Laboratory data

Q: What band gap has been measured for GaAs (F-43m, zincblende, approximate, one value stated for both CdTe and GaAs)?
A: 1.43 eV.

Q: What band gap has been measured for ZnS (bulk value)?
A: 3.7 eV.

Task: give the experimental result for CdS.
Answer: band gap 2.58 eV

Task: give the experimental result for AlP (indirect, 300 K).
Answer: band gap 2.41 eV

Task: give the experimental result for SnS2.
Answer: band gap 2.3 eV

Q: What band gap has been measured for ZnS (n-type)?
A: 3.8 eV.

Task: give the experimental result for Ga0.5In0.5P (film, grown at 600 C, ordering differs).
Answer: band gap 1.89 eV

Task: give the experimental result for Bi2Te3 (R-3m, tetradymite type, approximate).
Answer: band gap 0.17 eV